composition & method & unit cell \\
\hline
NbSn2 (δ, orthorhombic) & experiment & a = 5.65 Å, b = 9.85 Å, c = 19.2 Å \\
KErS2 (R-3m, α-NaFeO2 type) & experiment & a = 3.993 Å, c = 21.77 Å \\
Al2O3 (delta, tetragonal) & experiment & a = 7.97 Å, c = 23.47 Å \\
YBa2Cu3O7 & experiment & c = 11.65 Å \\
SrMoO4 (I41/a, H0_4 type) & experiment & a = 5.38 Å, c = 11.98 Å \\
YBO3 (L-YBO3 (low-temperature, vaterite-type)) & experiment & a = 11.314 Å, b = 6.54 Å, c = 9.55 Å \\
KZnF3 (powder, tetragonal perovskite type) & experiment & c = 8.11 Å \\
SnTe (cF8) & experiment & a = 6.3 Å \\
CeC2 (I4/mmm, CaC2 type, 5 K) & experiment & a = 3.875 Å, c = 6.477 Å \\
Mn(NH3)6(ClO4)2 (J1_1 type) & experiment & a = 11.6 Å \\
Nb6Sn5 (β-Ti6Sn5 type, orthorhombic) & experiment & c = 16.84 Å \\
Cs2MnF5 (P4/mmm, 298 K) & experiment & a = 6.42 Å, c = 4.229 Å \\
Ni0.94Fe2.06O4 & experiment & a = 8.339 Å \\
NiO (Fm-3m, rock-salt, cubic phase, stated for above the Neel temperature) & experiment & a = 4.176 Å \\
Ni3Se2 (R32, α, heazlewoodite type) & experiment & c = 7.249 Å \\
LiZn9 (P63/mmc, A3) & experiment & a = 2.78 Å, c = 4.39 Å \\
Ca0.8Mg1.2Si2O6 (clinopyroxene (diopside type), 1373 K) & experiment & a = 9.823 Å, b = 9.06 Å, c = 5.287 Å \\
PbWO4 (I41/a, scheelite) & experiment & a = 5.445 Å, c = 12.05 Å \\
Ca3SiO5 (powder, triclinic hatrurite polymorph) & experiment & a = 11.63 Å, b = 14.216 Å, c = 13.69 Å \\
EuBO3 (vaterite type, orthorhombic cell, possibly hexagonal) & experiment & a = 3.845 Å, b = 6.66 Å, c = 8.94 Å \\
U (β, 942 K) & experiment & a = 10.759 Å, c = 5.656 Å \\
Pd3Zr (P63/mmc, DO24) & experiment & a = 5.612 Å, c = 9.235 Å \\
SnB4O7 (β) & experiment & a = 10.864 Å, b = 4.448 Å, c = 4.24 Å \\
BaI2 (P-62m, powder, anti-Fe2P type, high-pressure form) & experiment & a = 9.147 Å, c = 5.173 Å \\
Mo18O52 (triclinic) & experiment & a = 8.145 Å, b = 11.89 Å, c = 21.23 Å \\
ZnSb2O6 (P42/mnm, ordonezite) & experiment & c = 9.265 Å \\
HoNi2Al3 (HoNi2.6Ga2.4 type) & experiment & a = 9.02 Å, c = 4.052 Å \\
InAlCoO4 (R-3m, (1,1)-type) & experiment & c = 25.73 Å \\
Li1.06Ni0.5Co0.2Mn0.3O2 (R-3m, powder, synthesised at 850 C) & experiment & a = 2.869 Å, c = 14.231 Å \\
KIO3 (Pm-3m, cubic perovskite type (E21)) & experiment & a = 4.47 Å \\
K4Sn4(NH3)8 (P63) & experiment & a = 13.121 Å, c = 39.285 Å \\
Ni13P3Sn8 (T4, Ni13P3Sn8 type, triclinic) & experiment & a = 6.462 Å \\